Reported measurements

Experiment gives Rb2Np2O7 (298.15 K) a formation enthalpy of -2914 kJ/mol.